Reported measurements

According to lab measurements, Si (at 514 nm) has a refractive index of 4.241.